Laboratory data

FeSi2 (α, congruent) | measured | melting point 1220 °C
Li2Ca (incongruent) | measured | melting point 231 °C
HgCl2 (orthorhombic) | measured | melting point 276 °C
Re (hexagonal) | measured | melting point 3200 °C
TiC (approximate) | measured | melting point 3100 °C
Fe (99.9+% purity) | measured | melting point 1536.5 °C
NaBO2(H2O)4 (triclinic) | measured | melting point 53.5 °C
NiAl2O4 | measured | melting point 2200 °C